[measured] NbTe4 (P4/mcc, subcell of incommensurately modulated structure): unit cell = a = 6.499 Å, c = 6.837 Å
[measured] CeSI (α, orthorhombic): unit cell = b = 14.42 Å
[measured] WP2 (α): unit cell = a = 8.5 Å, b = 3.168 Å, c = 7.466 Å
[measured] Na10Li2(MnO4)4: unit cell = a = 10.481 Å, b = 15.184 Å, c = 10.444 Å
[measured] NaAlSi3O8 (albite (low)): unit cell = a = 8.14 Å, b = 12.79 Å, c = 7.16 Å
[measured] Ga3K (I-4m2, Ga3Rb type): unit cell = a = 6.278 Å
[measured] Mn3B(PO4)(OH)6 (seamanite): unit cell = b = 15.114 Å
[measured] NH4Br (P4/nmm, γ, PH4I type (B10), below about -40 C): unit cell = a = 5.7 Å, c = 4 Å
[measured] Cr2As (P4/nmm, Cu2Sb type): unit cell = a = 3.6 Å, c = 6.34 Å
[measured] NdB4 (P4/mbm, UB4 type): unit cell = a = 7.225 Å, c = 4.103 Å
[measured] Mg2Sr (P63/mmc, C14): unit cell = a = 6.426 Å, c = 10.473 Å
[measured] Nb2O5 (H, independent of temperature, 273 to 1273 K): unit cell = b = 3.824 Å